| compound | melting point [K], experimental |
|---|---|
| Mo8O23 (mP62, incongruent, peritectic to Mo4O11 and liquid) | 1058 |
| K (bcc) | 337 |
| CuCl | 693 |
| FeCl3 (hexagonal) | 577 |
| PbF2 | 1094 |
| Ce (β) | 1077 |
| BaB6 (approximate) | 2372 |
| Zr (β (bcc)) | 2125 |